{"formula": "Y", "source": "experimental", "elastic constant C11 [GPa]": 78}
{"formula": "Ti0.615V0.385 (Im-3m, β (bcc))", "source": "experimental", "elastic constant C11 [GPa]": 149}
{"formula": "MgSiO3 (orthorhombic perovskite)", "source": "experimental", "elastic constant C11 [GPa]": 515}
{"formula": "Zn (hexagonal, adiabatic, 670 K)", "source": "experimental", "elastic constant C11 [GPa]": 134}
{"formula": "LiNbO3 (constant electric field)", "source": "experimental", "elastic constant C11 [GPa]": 196}
{"formula": "CdS (298 K)", "source": "experimental", "elastic constant C11 [GPa]": 83}
{"formula": "MgAl2O4 (spinel, 298 K)", "source": "experimental", "elastic constant C11 [GPa]": 279}
{"formula": "CuZn (β-brass, 298 K)", "source": "experimental", "elastic constant C11 [GPa]": 128}
{"formula": "Cu (extrapolated to 0 K, 0 K)", "source": "experimental", "elastic constant C11 [GPa]": 176}
{"formula": "NaCl", "source": "experimental", "elastic constant C11 [GPa]": 49}
{"formula": "GaSb (zincblende, 300 K)", "source": "experimental", "elastic constant C11 [GPa]": 88}
{"formula": "AgCl (Fm-3m, NaCl type, adiabatic, 300 K)", "source": "experimental", "elastic constant C11 [GPa]": 60}